{"formula": "Cu3SbS4 (famatinite, white light (3050 K source), relative to pyrite 54.5%, mean over orientations, 298 K)", "source": "lab-measured", "reflectance [%]": 27}
{"formula": "Pt (polished ore mineral, visible light, rounded)", "source": "lab-measured", "reflectance [%]": 70}
{"formula": "FeS2 (at 420 nm, pyrite)", "source": "lab-measured", "reflectance [%]": 40}
{"formula": "FeSbS (at 370 nm, gudmundite, mean over grains, unpolarised light, in air)", "source": "lab-measured", "reflectance [%]": 46}
{"formula": "Ag4Pd3Te4 (at 700 nm, sopcheite, R1 of anisotropic polished section)", "source": "lab-measured", "reflectance [%]": 46}
{"formula": "Pt (white light (3050 K source), relative to pyrite 54.5%, 298 K)", "source": "lab-measured", "reflectance [%]": 70}
{"formula": "Ag (film, at 10000 nm, evaporated)", "source": "lab-measured", "reflectance [%]": 99}
{"formula": "Ir (at 750 nm)", "source": "lab-measured", "reflectance [%]": 78}
{"formula": "Fe3O4 (Fd-3m, at 420 nm, magnetite)", "source": "lab-measured", "reflectance [%]": 22}
{"formula": "Mo (at 700 nm, polished, 294 K)", "source": "lab-measured", "reflectance [%]": 56}
{"formula": "Rh (at 10000 nm, polished surface)", "source": "lab-measured", "reflectance [%]": 96}
{"formula": "FeAsS (at 700 nm, arsenopyrite, maximum)", "source": "lab-measured", "reflectance [%]": 51}
{"formula": "Rh0.57Pt0.43 (Fm-3m, at 589 nm, natural grain, polished section)", "source": "lab-measured", "reflectance [%]": 73}
{"formula": "FeAs2 (Pnnm, at 580 nm, loellingite, R2, polarised, natural mineral)", "source": "lab-measured", "reflectance [%]": 52}
{"formula": "FeTa2O6 (at 600 nm, tapiolite, mean over grains, unpolarised, in air, natural mineral)", "source": "lab-measured", "reflectance [%]": 16}
{"formula": "TlFe2S3 (at 400 nm, picotpaulite, R1, lower reflectance of polished section)", "source": "lab-measured", "reflectance [%]": 24}